Measured properties

compound	magnetic order (measured)
NdCu2In (Fm-3m, L2_1 (Heusler))	antiferromagnetic
Sm0.1Ca0.6Sr0.3MnO3 (mainly C-type, with minority G-type regions and weak ferromagnetic clusters)	antiferromagnetic
SmCo4BH2.5	ferromagnetic
Fe3Si2O5(OH)4 (greenalite)	antiferromagnetic